Measured properties

CrTe2 (P-3m1, film, 1T, 7 monolayers thick, MBE-grown) | measured | magnetic order ferromagnetic
Gd2O3 (cubic) | measured | magnetic order antiferromagnetic
Dy (below 83.5 K; antiferromagnetic from 83.5 to 174 K) | measured | magnetic order ferromagnetic
Ca2CrReO6 (B-site ordered perovskite) | measured | magnetic order ferrimagnetic
SmTiO3 (perovskite, canted) | measured | magnetic order antiferromagnetic
Eu2CuO4 (non-collinear, Cu sublattice) | measured | magnetic order antiferromagnetic
CePt3Si (CePt3B type, coexists with superconductivity) | measured | magnetic order antiferromagnetic
La2LiRuO6 (P21/c, double perovskite) | measured | magnetic order antiferromagnetic
CePd2Sn2 | measured | magnetic order antiferromagnetic
EuTe (Fm-3m, rocksalt) | measured | magnetic order antiferromagnetic
CeFeO3 (orthorhombic perovskite, canted) | measured | magnetic order antiferromagnetic
Ni2MnGa0.725Fe0.275 (martensite) | measured | magnetic order ferromagnetic
Dy (α') | measured | magnetic order ferromagnetic
Au5Mn2 (polycrystal) | measured | magnetic order antiferromagnetic
Mn1.90Co0.10Sb (P4/nmm, Cu2Sb type, below exchange inversion, ferrimagnetic above) | measured | magnetic order antiferromagnetic
ZnFe2O4 (Fd-3m, normal spinel, bulk) | measured | magnetic order antiferromagnetic